Measured properties

By experiment, one obtains for Fe3Zn10 (cubic) a unit cell of a = 8.95 Å.
Measurements on YGe (CrB type) yield a unit cell of a = 4.26 Å, b = 10.69 Å, c = 3.94 Å.
By experiment, one obtains for Nd2(SO4)3(H2O)8 (298 K) a unit cell of c = 18.43 Å.
Measurements on Pr (Im-3m, β, bcc, phase stable above 795 C) yield a unit cell of a = 4.13 Å.